Measured properties

Researchers measured Al2O3 (polycrystal, 273 to 2000 K) and found that its linear thermal expansion coefficient is 8.6 10⁻⁶/K.
Researchers measured Os (polycrystal, 823 K) and found that its linear thermal expansion coefficient is 6.9 10⁻⁶/K.